composition	density (measured) [g/cm³]
CaSO4 (anhydrite, printed as specific gravity)	3
ZrSiO4 (I41/amd, zircon, printed as specific gravity)	4.68
Na2Cu(SO4)2(H2O)2 (P21/c, kröhnkite)	2.913
PaCl4 (tetragonal)	4.72
Ho (298 K)	8.8
MnSi1.7 (300 K)	5.18
NdSF (P4/nmm, tetragonal PbFCl type, directly measured, not X-ray, 298 K)	6.1
PbGa6Te10 (rhombohedral, calculated from measured lattice parameters)	5.898
NaCl (480 K)	2.0926
Cr3Si (cubic)	6.45
Ca3ZrSi2O9 (P21/c, baghdadite, natural, about 11% Ti on Zr site)	3.48
SiC (β, whisker, 98-99% SiC)	3.2
Sn (β (white tin, tetragonal))	7.298
P (yellow (white) phosphorus, 293 K)	1.82
Te (rounded value, 298 K)	6.2
C60 (Immm, orthorhombic 2D polymer, polymerized at 2.5 GPa, 500 C)	1.94
Y	4.47
U3Si2 (ε, tetragonal)	12.2
CaFeSi2O6 (hedenbergite)	3.632
Fe(BF4)2(H2O)6 (hexagonal)	2.038
(NH4)2SiF6 (Fm-3m, cryptohalite, observed)	2
CaNa(PO3)3	2.9
CsCdGdSe3 (orthorhombic, calculated from X-ray cell, 153 K)	5.621
RuPS (P21/c, arsenopyrite type, 298 K)	6.04
MnO2 (β)	5.03
Mg (298 K)	1.71
W2C (hexagonal)	17.13
SrHPO4 (288 K)	3.544
BaY2F8 (C2/m, monoclinic)	4.97
Ag0.943Au0.057 (nominal 90Ag-10Au by weight)	11.03
Pr3Si2	6.044
CaMn0.5Re0.5O3 (perovskite, from unit-cell volume)	5.783